{"formula": "Nb0.3Hf0.7 (cubic, quenched from 1000 C)", "source": "measured", "unit cell": "a = 3.44 Å"}
{"formula": "Na0.10WO3 (tetragonal)", "source": "measured", "unit cell": "a = 5.25 Å, c = 3.9 Å"}
{"formula": "Ba2CdMgAl2F14 (BaMnGaF7 type)", "source": "measured", "unit cell": "a = 13.607 Å, b = 5.207 Å, c = 14.482 Å"}
{"formula": "Ti2AlN (hexagonal H phase)", "source": "measured", "unit cell": "a = 2.991 Å"}
{"formula": "TiO2 (I41/amd, anatase, 985 K)", "source": "measured", "unit cell": "a = 3.801 Å, c = 9.598 Å"}
{"formula": "Sr(Li0.25Nb0.75)O3 (ceramic, cubic perovskite)", "source": "measured", "unit cell": "a = 4.006 Å"}
{"formula": "BiTe (P-3m1, BiSe type)", "source": "measured", "unit cell": "a = 4.4 Å, c = 23.97 Å"}
{"formula": "ErBa1.7La0.3Cu3O7 (powder, fully oxidised, oxygen content 7.00 ± 0.04, 298 K)", "source": "measured", "unit cell": "a = 3.835 Å, b = 3.875 Å"}
{"formula": "Y3.73Mg1.31Si3.05O13 (P63/m, apatite)", "source": "measured", "unit cell": "a = 9.312 Å, c = 6.638 Å"}
{"formula": "FeF2 (P42/mnm, rutile)", "source": "measured", "unit cell": "a = 4.69 Å, c = 3.31 Å"}
{"formula": "CeCd (Pm-3m, CsCl type (B2))", "source": "measured", "unit cell": "a = 3.87 Å"}
{"formula": "CoGe2 (CoGe2 type)", "source": "measured", "unit cell": "a = 5.681 Å, b = 5.681 Å, c = 10.811 Å"}
{"formula": "MgHg2 (I4/mmm, C11b)", "source": "measured", "unit cell": "a = 3.83 Å, c = 8.781 Å"}
{"formula": "FeCr2O4 (Fd-3m, spinel, 298 K)", "source": "measured", "unit cell": "a = 8.378 Å"}
{"formula": "Al0.67((UO2)(PO4))2(H2O)15.5 (triclinic)", "source": "measured", "unit cell": "a = 7.002 Å, b = 13.712 Å, c = 14.024 Å"}
{"formula": "K3Ce2(PO4)3", "source": "measured", "unit cell": "a = 9.3 Å, c = 14.41 Å"}
{"formula": "YMnO3 (P63cm, hexagonal)", "source": "measured", "unit cell": "a = 6.14 Å, c = 11.4 Å"}
{"formula": "B13.5P1.5 (rhombohedral, boron carbide type)", "source": "measured", "unit cell": "a = 5.99 Å, c = 11.98 Å"}
{"formula": "Ni12P5 (powder, LT, Ni12P5 type)", "source": "measured", "unit cell": "a = 8.647 Å"}
{"formula": "Pb5S2I6 (monoclinic)", "source": "measured", "unit cell": "b = 4.434 Å"}
{"formula": "EuGd2S4 (I-43d, Th3P4 type)", "source": "measured", "unit cell": "a = 8.499 Å"}
{"formula": "Fe5Si2V3 (I-43m, α-Mn type (χ phase))", "source": "measured", "unit cell": "a = 8.851 Å"}
{"formula": "Au0.319Zn0.681 (γ1, γ-brass type)", "source": "measured", "unit cell": "a = 9.241 Å"}
{"formula": "NdFe6Ge6 (P6/mmm, YCo6Ge6 type)", "source": "measured", "unit cell": "a = 5.142 Å, c = 4.096 Å"}
{"formula": "In (tetragonal, face-centred cell)", "source": "measured", "unit cell": "a = 4.59 Å, c = 4.94 Å"}
{"formula": "PbGa2S4 (orthorhombic)", "source": "measured", "unit cell": "a = 20.44 Å"}
{"formula": "LaMnO3.06 (orthorhombic, GdFeO3 type, Pnma setting, 12.0% Mn4+)", "source": "measured", "unit cell": "b = 7.737 Å"}
{"formula": "Pb10Bi3As3S19 (kirkiite)", "source": "measured", "unit cell": "a = 8.7 Å, b = 26.24 Å, c = 8.774 Å"}
{"formula": "Ba2Si3O8 (monoclinic)", "source": "measured", "unit cell": "b = 4.689 Å"}
{"formula": "NaNO2 (423 K)", "source": "measured", "unit cell": "a = 3.642 Å, b = 5.653 Å, c = 5.375 Å"}
{"formula": "GdCl3 (P63/m, Y(OH)3 type)", "source": "measured", "unit cell": "a = 7.36 Å, c = 4.11 Å"}
{"formula": "NdSe (Fm-3m, NaCl type)", "source": "measured", "unit cell": "a = 5.907 Å"}